Measured properties

When Ir (800 K) is measured, the linear thermal expansion coefficient is 8.1 10⁻⁶/K.
When ZnTe (cubic, 283 K) is measured, the linear thermal expansion coefficient is 8.19 10⁻⁶/K.
Researchers measured SiC (hexagonal) and found that its linear thermal expansion coefficient is 4.4 10⁻⁶/K.
Researchers measured Th (373 to 473 K) and found that its linear thermal expansion coefficient is 11.9 10⁻⁶/K.